{"formula": "BaMg0.5W0.5O3 (perovskite, from unit-cell volume)", "source": "measured", "density [g/cm³]": 7.2}
{"formula": "CaAl12O19 (P63/mmc, hibonite)", "source": "measured", "density [g/cm³]": 3.7}
{"formula": "PbS (galena)", "source": "measured", "density [g/cm³]": 7.6}
{"formula": "BeB12 (hexagonal, theoretical density)", "source": "measured", "density [g/cm³]": 2.4}